Experimental results

Researchers measured LiTaO3 (R3c, congruent composition, constant stress (unclamped), in the basal plane) and found that its static permittivity is 54.

Researchers measured Pb(Zn0.31Nb0.62Ti0.07)O3 (clamped (constant strain), eps33) and found that its static permittivity is 600.

Researchers measured Bi0.5Pb0.5Dy0.075Fe0.425Ti0.5O3 (ceramic, tetragonal perovskite, at 100 kHz, 298 K) and found that its static permittivity is 192.06.

Researchers measured LiTaO3 (300 K) and found that its static permittivity is 58.

Researchers measured LiNbO3 (trigonal, along a, 298 K) and found that its static permittivity is 84.

Researchers measured Sm2BaCu0.25Zn0.75O5 (at microwave frequency) and found that its static permittivity is 16.9.

When SiC (6H) is measured, the static permittivity is 9.7.

When BaTiO3 (ceramic, tetragonal, poled, perpendicular to poling axis, constant strain (clamped), 298 K) is measured, the static permittivity is 1123.

When Ba2Ti9O20 (ceramic, at 6.2 GHz, with 0.1 wt% MgO added) is measured, the static permittivity is 40.67.

Researchers measured NiNb2O6 (5 to 500 kHz, along c, 298 K) and found that its static permittivity is 31.3.

When SiO2 (quartz, low frequency) is measured, the static permittivity is 4.3.

Researchers measured Ca3(PO4)2 (ceramic, α, microwave frequency, sintered 1500 C for 10 min) and found that its static permittivity is 9.1.

When NiO (at 1 MHz) is measured, the static permittivity is 11.8.

Researchers measured ZnO (hexagonal, clamped (constant strain), along a) and found that its static permittivity is 8.3.

When Ba3La3Ti4NbO18 (ceramic, A6B5O18-type cation-deficient hexagonal perovskite, microwave frequency, sintered at 1480 C for 6 h) is measured, the static permittivity is 47.4.

When Ca3Ba2Ta2TiO12 (ceramic, at 3.8 GHz) is measured, the static permittivity is 48.

Researchers measured KAl2(AlSi3O10)(OH)2 (muscovite, at 10 MHz and 3 GHz, ruby mica, 298 K) and found that its static permittivity is 5.4.

When Al2O3 (ceramic, alumina substrate, microwave frequencies) is measured, the static permittivity is 9.7.

When SiC (P63mc, 6H, along c) is measured, the static permittivity is 9.6.

When NaCl (cubic, 298 K) is measured, the static permittivity is 5.62.

Researchers measured Bi0.475Na0.4425K0.025Li0.0075Ba0.05TiO3 (ceramic, at 1 kHz, poled) and found that its static permittivity is 766.

Researchers measured LiTaO3 (unclamped, low frequency, along c) and found that its static permittivity is 45.

When Al2O3 (film, sputtered) is measured, the static permittivity is 8.5.

Researchers measured RbBr (298 K) and found that its static permittivity is 4.88.

When BaGa2Si2O8 (ceramic, microwave frequency) is measured, the static permittivity is 7.6.

When LiTaO3 (trigonal, along c, 298 K) is measured, the static permittivity is 45.

When NaNO2 (orthorhombic, eps33, unclamped, along axis 3) is measured, the static permittivity is 5.

Researchers measured LiNbO3 (unclamped, Curie temperature 1165 C, along c) and found that its static permittivity is 28.7.

Researchers measured SiO2 (amorphous, silica glass, at 100 MHz, 293 K) and found that its static permittivity is 3.81.

When SnO2 (in the basal plane) is measured, the static permittivity is 13.5.

Researchers measured KAlSi3O8 (adularia, smaller in-plane principal value, along principal axis in ac plane, perpendicular to the 42.5 deg axis) and found that its static permittivity is 4.54.

Researchers measured Ba0.94Sr0.06Zr0.18Ti0.82O3 (ceramic, at 200 Hz, tape cast) and found that its static permittivity is 1818.